Task: give the experimental result for In0.15Ga0.85As (strained superlattice on GaAs, with GaAs).
Answer: size of the conduction band offset 110 meV

Task: give the experimental result for (Al0.7Ga0.3)0.5In0.5P (film, between X conduction valleys (lowest minima), with Al0.53In0.47P, (Al0.7Ga0.3)0.5In0.5P's edge is higher, 12 K).
Answer: size of the conduction band offset 37 meV

Q: What size of the conduction band offset has been measured for GaAs (with Ga0.51In0.49P, Ga0.51In0.49P's edge is higher, 298 K)?
A: 159 meV.

Q: What size of the conduction band offset has been measured for Ga0.5In0.5P (composition x about 0.5, with GaAs, Ga0.5In0.5P's edge is higher)?
A: 80 meV.

Task: give the experimental result for In0.53Ga0.47As (lattice matched, InP grown on InGaAs, with InP, InP's edge is higher).
Answer: size of the conduction band offset 160 meV

Q: What size of the conduction band offset has been measured for In0.53Ga0.47As (with In0.52Al0.48As, In0.52Al0.48As's edge is higher)?
A: 520 meV.

Q: What size of the conduction band offset has been measured for InP (lattice-matched superlattice, with Ga0.47In0.53As, InP's edge is higher)?
A: 250 meV.

Task: give the experimental result for Si0.5Ge0.5 (film, strain-symmetrized pseudomorphic superlattice, approximate, with Si, Si0.5Ge0.5's edge is higher).
Answer: size of the conduction band offset 165 meV

Q: What size of the conduction band offset has been measured for InP (low temperature, 100 A single quantum well, with In0.62Ga0.38As0.835P0.165, InP's edge is higher)?
A: 183 meV.

Task: give the experimental result for In0.37Ga0.63As (strained multi-quantum well, with InP, InP's edge is higher).
Answer: size of the conduction band offset 175 meV

Task: give the experimental result for Si0.5Ge0.5 (film, strained, on unstrained Si (y = 0), error 60 meV, with Si, Si0.5Ge0.5's edge is higher).
Answer: size of the conduction band offset 30 meV

Task: give the experimental result for Si0.5Ge0.5 (film, strain-symmetrized superlattice, with Si, Si0.5Ge0.5's edge is higher, 298 K).
Answer: size of the conduction band offset 185 meV